{"formula": "Se (atomization enthalpy at 25 C, 298 K)", "source": "experimental", "cohesive energy [kJ/mol]": 227.1}
{"formula": "Li (enthalpy of atomisation at 298 K, not 0 K, 298 K)", "source": "experimental", "cohesive energy [kJ/mol]": 159.3}
{"formula": "Ti (atomisation enthalpy at 298.15 K, 298.15 K)", "source": "experimental", "cohesive energy [kJ/mol]": 470}
{"formula": "Os (standard enthalpy of atomization)", "source": "experimental", "cohesive energy [kJ/mol]": 791}
{"formula": "MgCl2 (enthalpy of atomisation at 298 K, 298 K)", "source": "experimental", "cohesive energy [kJ/mol]": 1032.4}
{"formula": "Sm (heat of sublimation at 25 C, 298 K)", "source": "experimental", "cohesive energy [kJ/mol]": 207.2}
{"formula": "Sr (enthalpy of atomization at 298 K, 298 K)", "source": "experimental", "cohesive energy [kJ/mol]": 164.4}
{"formula": "Ga (standard sublimation enthalpy, 298 K)", "source": "experimental", "cohesive energy [kJ/mol]": 272}
{"formula": "AlN", "source": "experimental", "cohesive energy [kJ/mol]": 1113}
{"formula": "Th (enthalpy of atomization at room temperature, 298 K)", "source": "experimental", "cohesive energy [kJ/mol]": 575}
{"formula": "Te (heat of atomisation)", "source": "experimental", "cohesive energy [kJ/mol]": 190.4}
{"formula": "Th (atomisation enthalpy)", "source": "experimental", "cohesive energy [kJ/mol]": 598}